## GaAs (at 8000 nm)
Measured results
refractive index: 3.3

## SiO2 (at 627.82 nm, α-quartz, in the basal plane, 291 K)
Measured results
refractive index: 1.5

## Ba2CaMgAl2F14 (at 589 nm, usovite, greatest principal value)
Measured results
refractive index: 1.4

## CoDyF5 (at 589 nm, least principal value)
Measured results
refractive index: 1.5

## K1.2Li0.8Nb2O6 (at 633 nm, tetragonal (4mm), along c)
Measured results
refractive index: 2.2

## LiYF4 (at 435.8 nm, undoped, along c)
Measured results
refractive index: 1.5

## S (at 589 nm, orthorhombic, middle principal value)
Measured results
refractive index: 2

## Pt(NH3)2(NO2)2 (isomer with NH3 trans to NO2, greatest principal value)
Measured results
refractive index: 1.8